Values from experiment

Q: What core-level binding energy has been measured for BaO (O 1s, for O)?
A: 528.2 eV.

Q: What core-level binding energy has been measured for K (L2, for K)?
A: 297 eV.

Q: What core-level binding energy has been measured for PtAl (4f7/2, for Pt)?
A: 71.6 eV.

Task: give the experimental result for ZnFe2O4 (2p3/2, for Fe).
Answer: core-level binding energy 711 eV

Q: What core-level binding energy has been measured for KIO4 (3d5/2, for I)?
A: 624.1 eV.

Q: What core-level binding energy has been measured for Sr (Sr 4p, for Sr)?
A: 21.2 eV.

Task: give the experimental result for NaF (1s, for F).
Answer: core-level binding energy 685.4 eV

Task: give the experimental result for Ti2O3 (Ti 2p3/2, for Ti).
Answer: core-level binding energy 456.7 eV